Measured properties

formula & method & core-level binding energy [eV] \\
\hline
Na3RhCl6 (3d5/2, for Rh) & experiment & 310 \\
Pd (3p3/2, for Pd) & experiment & 532.2 \\
Zr2NiH2 (3d5/2, relative to Fermi level, for Zr) & experiment & 179.6 \\
Ti (film, 2p, small amounts of unreacted metal in sputter-profiled film, for Ti) & experiment & 454.1 \\
C3N4 (powder, graphitic, C 1s, sp2 C in N-C=N ring, adventitious C at 284.6 eV, for C, 298 K) & experiment & 288 \\
WO3 (powder, monoclinic, W 4f7/2, W6+, for W) & experiment & 35.6 \\
NaI (3p3/2, for I) & experiment & 877 \\
RbBr (3d5/2, for Rb) & experiment & 110.2 \\
Sn (4p, for Sn) & experiment & 84 \\
Ni0.5Mg0.5Fe2O4 (spinel, 2p3/2, for Fe) & experiment & 712.9 \\
Sr (3s, for Sr) & experiment & 358.4 \\
CoP (Pnma, MnP type, 2p3/2, for P) & experiment & 129.5 \\
Yb (5p1/2, for Yb) & experiment & 30.3 \\
HfSi4O10 (amorphous, Si 2p, pyrolysed precursor, 2% residual carbon, for Si) & experiment & 104.2 \\
Mg (1s, relative to vacuum level (work function added), for Mg) & experiment & 1306.7 \\
Bi (5p3/2, for Bi) & experiment & 93 \\
FeOOH (Fe 3p, for Fe) & experiment & 55.6 \\
ThO2 (O 1s, average of database entries, for O) & experiment & 530.3 \\
La2O3 (1s, bulk oxide peak, oxide grown on metal, for O) & experiment & 529 \\
Yb (4d3/2, for Yb) & experiment & 191.2 \\
Zn0.9Fe0.1O (P63mc, film, wurtzite, 2p3/2, for Fe) & experiment & 710.3 \\
YBa2Cu3O7 (1s, O in Cu-O chains, fitted component, for O) & experiment & 529.2 \\
Os (M5 (3d5/2), for Os) & experiment & 1961 \\
CuCl2 (2p3/2, screened final-state peak, for Cu) & experiment & 934.9 \\
Tb (3d5/2, for Tb) & experiment & 1239.1 \\
Ho (4d, for Ho) & experiment & 159.6 \\
Tl (5s1/2, for Tl) & experiment & 137 \\
K3Fe(CN)6 (Fe 2p3/2, for Fe) & experiment & 710.3 \\
Dy2O3 (3d3/2, relative to vacuum level, for Dy) & experiment & 1342.5 \\
PbO (O 1s, for O) & experiment & 529.7 \\
TiO2 (P42/mnm, film, rutile, 2p3/2, nanorod film, slightly oxygen deficient, for Ti) & experiment & 458.2 \\
GaN (1s, sample average composition Ga0.95N, for N) & experiment & 397.5 \\